Reported measurements

composition, source, bond length [Å]
"PtTa2Se7 (C2/m, for Se-Se, 123 K)", experimental, 2.597
"K3MoF6 (Fm-3m, (NH4)3FeF6 type, for K-F)", experimental, 2.4
"Hf (hexagonal, for Hf-Hf, 293 K)", experimental, 3.15
"Bi (R-3m, rhombohedral A7, for Bi-Bi, 78 K)", experimental, 3.064
"FeSb2 (marcasite type, mean of two inequivalent distances, for Fe-Sb)", experimental, 2.6
"CrSb2 (Pnnm, marcasite, for Sb-Sb)", experimental, 2.84
"LiH3(SeO3)2 (Pc, O(4)-H(3), for O-H, 298 K)", experimental, 1.003
"(NH4)2PtCl6 (Fm-3m, K2PtCl6 type, for Pt-Cl)", experimental, 2.31